By experiment, one obtains for Tc (enthalpy of formation of gaseous atoms at 298 K, 298 K) a cohesive energy of 158 kcal/mol.
Measurements on Y (P63/mmc, hcp, heat of sublimation) yield a cohesive energy of 97.8 kcal/mol.
By experiment, one obtains for U (atomization enthalpy at 298 K, 298 K) a cohesive energy of 126 kcal/mol.
Measurements on Eu (Im-3m, bcc, heat of sublimation) yield a cohesive energy of 42.6 kcal/mol.
Measurements on C (Fd-3m, diamond, sublimation energy to gaseous atoms) yield a cohesive energy of 170.8 kcal/mol.
By experiment, one obtains for Au (heat of sublimation at room temperature, 298 K) a cohesive energy of 92 kcal/mol.
By experiment, one obtains for Mo (sublimation enthalpy) a cohesive energy of 158 kcal/mol.
Measurements on Rb (at 0 K) yield a cohesive energy of 18.9 kcal/mol.
Measurements on Cd (latent heat of vaporization) yield a cohesive energy of 27 kcal/mol.
By experiment, one obtains for BeS a cohesive energy of 199.7 kcal/mol.
By experiment, one obtains for Rb (atomization enthalpy at 298 K, 298 K) a cohesive energy of 19.6 kcal/mol.
By experiment, one obtains for Be (heat of sublimation at melting point) a cohesive energy of 75.3 kcal/mol.
By experiment, one obtains for Mg (sublimation energy of the metal) a cohesive energy of 36.5 kcal/mol.
By experiment, one obtains for W (at 0 K) a cohesive energy of 210 kcal/mol.
By experiment, one obtains for Co (sublimation enthalpy at 298 K, 298 K) a cohesive energy of 101.6 kcal/mol.
By experiment, one obtains for Tm (enthalpy of sublimation at 298 K, 298 K) a cohesive energy of 55.5 kcal/mol.
Measurements on Ga (atomisation enthalpy at 298 K, 298 K) yield a cohesive energy of 65 kcal/mol.
Measurements on CeS2 yield a cohesive energy of 385.25 kcal/mol.
Measurements on Li (heat of atomization at 25 C, 298 K) yield a cohesive energy of 37.07 kcal/mol.
Measurements on Ti (heat of atomization at 298 K, 298 K) yield a cohesive energy of 112.7 kcal/mol.
Measurements on Sc (enthalpy of formation of gaseous atoms, 298 K) yield a cohesive energy of 93 kcal/mol.
Measurements on Ni (sublimation enthalpy, second law, 298 K) yield a cohesive energy of 102.2 kcal/mol.
Measurements on Eu (bcc, heat of sublimation) yield a cohesive energy of 42 kcal/mol.
By experiment, one obtains for Al (atomisation enthalpy at 300 K, 300 K) a cohesive energy of 77 kcal/mol.
By experiment, one obtains for Sb (standard enthalpy of atomisation) a cohesive energy of 60.8 kcal/mol.
Measurements on B (enthalpy of atomisation at 0 K, 0 K) yield a cohesive energy of 134 kcal/mol.
By experiment, one obtains for Sn (gray tin) a cohesive energy of 72.2 kcal/mol.
Measurements on Er (P63/mmc, hcp, enthalpy of atomization, 298 K) yield a cohesive energy of 74.5 kcal/mol.
Measurements on K (heat of sublimation) yield a cohesive energy of 19.8 kcal/mol.
Measurements on CdO yield a cohesive energy of 148 kcal/mol.
By experiment, one obtains for Na (sublimation energy, 0 K) a cohesive energy of 26 kcal/mol.
By experiment, one obtains for Ta (298 K) a cohesive energy of 186.8 kcal/mol.